Si (acceptor level, H at bond-centre (0) to tetrahedral interstitial (-), proton-implanted, for H) was studied experimentally, and its defect level below the conduction band equals 0.65 eV.

As measured, Si (n-type Czochralski, proton or electron irradiated, for vacancy-oxygen complex (A-centre)) is found to have a defect level below the conduction band of 0.17 eV.

Ge (acceptor, doubly charged, for Mn) was studied experimentally, and its defect level below the conduction band equals 0.37 eV.

C (diamond, deep donor, substitutional, thermal ionisation, for N) was studied experimentally, and its defect level below the conduction band equals 1.7 eV.

As measured, SiC (P63mc, 4H, acceptor, substitutional on Si site, for V) is found to have a defect level below the conduction band of 0.8 eV.

As measured, GaN (film, tentatively C on Ga site donor, MBE, for C) is found to have a defect level below the conduction band of 0.11 eV.

As measured, Si (donor, interstitial Mn, for Mn) is found to have a defect level below the conduction band of 0.43 eV.

As measured, Si (donor, for K) is found to have a defect level below the conduction band of 0.77 eV.

As measured, Si (donor, interstitial site, proposed identification, zero-field activation energy, for Cr) is found to have a defect level below the conduction band of 0.225 eV.

GaAs (F-43m, zincblende, for As vacancy-Cd acceptor complex) was studied experimentally, and its defect level below the conduction band equals 0.148 eV.

BN (hexagonal, donor, N site, approximate activation energy, MOCVD-grown thick wafers, for O) was studied experimentally, and its defect level below the conduction band equals 0.6 eV.

GaN (for Mg-related defect) was studied experimentally, and its defect level below the conduction band equals 0.597 eV.

Si (for ZnFe pair) was studied experimentally, and its defect level below the conduction band equals 0.47 eV.

As measured, C (diamond, donor, substitutional site, for N) is found to have a defect level below the conduction band of 1.7 eV.

Si (level E70, slow-diffusing, for Hf) was studied experimentally, and its defect level below the conduction band equals 0.117 eV.

Si (high-resistivity n-type, for divacancy) was studied experimentally, and its defect level below the conduction band equals 0.4 eV.